[measured] DyAu2In (Fm-3m, L2_1 (Heusler)): magnetic order = antiferromagnetic
[measured] UNi2Al3 (hexagonal, incommensurate spin density wave): magnetic order = antiferromagnetic